MnO (powder, doubled antiferromagnetic magnetic cell, pseudo-cubic, 80 K) | experimental | unit cell a = 8.85 Å
NaAlSi2O6 (jadeite, nearly pure natural crystal) | experimental | unit cell a = 9.418 Å, b = 8.562 Å, c = 5.219 Å
Y41O32F59 (fluorite-derived ordered superstructure, long-period superstructure repeat, ideal composition of assigned stacking) | experimental | unit cell c = 227.4 Å
Cu5GdS4 (hexagonal Cu5RTe4 type) | experimental | unit cell a = 11.7 Å, c = 6.5 Å
MnZn2(OH)2SiO4 (hodgkinsonite) | experimental | unit cell a = 11.76 Å, b = 5.31 Å, c = 8.17 Å
(La0.95Sr0.05)2CuO4 (I4/mmm, K2NiF4 type, tetragonal) | experimental | unit cell a = 3.784 Å, c = 13.211 Å
LaNiBN (tetragonal) | experimental | unit cell a = 3.72 Å
GaN (film, zincblende, grown by MBE on (100) GaAs) | experimental | unit cell a = 4.5 Å
Te(OH)6(K3P3O9)(H2O)2 | experimental | unit cell a = 15.61 Å, b = 7.456 Å, c = 14.84 Å
Cr (Im-3m, bcc, approximate value) | experimental | unit cell a = 2.88 Å
Bi2Sr2CaCu2O8 (80 K phase (2212), approximate, grown from Bi:Sr:Ca:Cu = 1.75:2:1:2 starting mixture) | experimental | unit cell c = 31 Å
AlPd (Pm-3m, β) | experimental | unit cell a = 3.036 Å
Na82.5Ca33K16.5(Si99Al99O396)(SO4)33(H2O)6 (fantappièite) | experimental | unit cell a = 12.874 Å, c = 87.215 Å
NaBaPO4 (monoclinic) | experimental | unit cell a = 9.743 Å, b = 5.622 Å, c = 7.26 Å
NbAl3 | experimental | unit cell a = 3.841 Å, c = 8.641 Å
YBa2Cu3O6.8 (powder, oxygen content approximate, annealed at 500 C and quenched) | experimental | unit cell c = 11.692 Å
NaClO3 (P213, NaClO3 type) | experimental | unit cell a = 6.55 Å
Er2Fe14BH3.7 (P42/mnm, 298 K) | experimental | unit cell a = 8.815 Å, c = 12.028 Å
Pr (hexagonal ABAC, 293 K) | experimental | unit cell a = 3.67 Å, c = 11.828 Å
Ta3CoAl2C (Fd-3m, eta (filled Ti2Ni type)) | experimental | unit cell a = 11.56 Å
Am (Fm-3m, α, fcc, phase stable above 769 C) | experimental | unit cell a = 4.894 Å
Ag2BaGeS4 (tetragonal) | experimental | unit cell c = 8.041 Å
CuAgGeSe3 (powder, monoclinic, 298 K) | experimental | unit cell a = 6.776 Å, b = 11.902 Å, c = 6.772 Å
PbCrO4 (crocoite) | experimental | unit cell a = 7.11 Å, b = 7.41 Å, c = 6.81 Å
HFeO2 (goethite) | experimental | unit cell a = 4.64 Å, b = 10 Å, c = 3.03 Å
La (P63/mmc, double hcp, 298 K) | experimental | unit cell a = 3.77 Å, c = 12.159 Å
Ta2B (I4/mcm, CuAl2 type) | experimental | unit cell a = 5.785 Å
Ag2BaGeSe4 (orthorhombic) | experimental | unit cell a = 7.117 Å
Ba(Mg0.33Ta0.67)O3 (hexagonal ordered perovskite, Ba(Sr0.33Ta0.67)O3 structure) | experimental | unit cell a = 5.782 Å, c = 7.067 Å
Fe(NH3)6(BF4)2 (Fm-3m, K2PtCl6 type (J1_1)) | experimental | unit cell a = 11.36 Å
HgIn2Se4 (I-4) | experimental | unit cell a = 5.76 Å, c = 11.8 Å
AuSn (P63/mmc, NiAs type) | experimental | unit cell a = 4.328 Å